Experimental results

- BaMg(CO3)2 (norsethite): density (lab-measured) 3.8 g/cm³
- Sn (gray tin, cubic): density (lab-measured) 5.8 g/cm³
- Al (fibre, given as relative density): density (lab-measured) 2.7 g/cm³
- SmH2 (Fm-3m, fluorite): density (lab-measured) 6.5 g/cm³
- Pt0.798Ir0.202: density (lab-measured) 22 g/cm³
- BaThF6: density (lab-measured) 6.7 g/cm³
- LuB12 (Fm-3m, powder, UB12 type, X-ray density): density (lab-measured) 4.9 g/cm³
- Co(NH3)4(H2O)2TlCl6 (Pa-3, observed density): density (lab-measured) 2.7 g/cm³
- BaCrO4 (298 K): density (lab-measured) 4.5 g/cm³
- Cu2SiTe3 (cubic, possibly tetragonal): density (lab-measured) 5.5 g/cm³
- KCl (large crystals, 303 K): density (lab-measured) 2 g/cm³
- Pb (rounded to integer): density (lab-measured) 11 g/cm³
- K (Im-3m, bcc, 293 K): density (lab-measured) 0.85 g/cm³
- Cr2O3 (R-3c, eskolaite, natural mineral, about 5% V for Cr): density (lab-measured) 5.2 g/cm³
- Ca2Mn(AsO4)2(H2O)2 (brandtite): density (lab-measured) 3.7 g/cm³
- BaCeSn2Se6 (orthorhombic): density (lab-measured) 6.1 g/cm³
- K2PtCl4 (tetragonal, 298 K): density (lab-measured) 3.4 g/cm³
- Ba3Sn2S7 (monoclinic, calculated from lattice parameters): density (lab-measured) 4.2 g/cm³
- CaHBr (P4/nmm, PbClF type, 298 K): density (lab-measured) 3.4 g/cm³
- SiO2: density (lab-measured) 2.2 g/cm³
- SiO2 (amorphous): density (lab-measured) 2.2 g/cm³
- SrCO3 (strontianite, 298 K): density (lab-measured) 3.7 g/cm³
- Pd (initial density of shock-wave samples): density (lab-measured) 12 g/cm³
- Ba(MnO4)2 (specific gravity): density (lab-measured) 3.8 g/cm³